Task: give the experimental result for Sm (as-cast, from stress-strain).
Answer: Young's modulus 55 GPa

Q: What Young's modulus has been measured for Cu (isotropic)?
A: 129.8 GPa.

Task: give the experimental result for ZrO2 (P21/c, polycrystal, monoclinic, extrapolated to zero porosity).
Answer: Young's modulus 244 GPa

Task: give the experimental result for Be (grade O-30, 298 K).
Answer: Young's modulus 303 GPa

Task: give the experimental result for Co0.4930Al0.5030 (Pm-3m, polycrystal, B2, 1303 K).
Answer: Young's modulus 213 GPa

Q: What Young's modulus has been measured for Bi (rhombohedral, 298 K)?
A: 31.7 GPa.

Task: give the experimental result for Fe0.65Ni0.35.
Answer: Young's modulus 145 GPa

Task: give the experimental result for Al2O3 (density 3.91 g/cm3).
Answer: Young's modulus 385 GPa